Forbidden gap
- NiOOH: 1.75 eV
- SnO: 0.7 eV